What is the forbidden gap of AuIn? It has none, as it is a metal. The forbidden gap of AuMn is 0 eV, as it is metallic. Rb2Au2Cd2S4 ($E_g$ = 2.81 eV) is a semiconductor. For AuSn, the forbidden gap is zero. AuSb2 has no forbidden gap: it is a metal. K2Au2SnS4 is known to have a forbidden gap of 2.78 eV.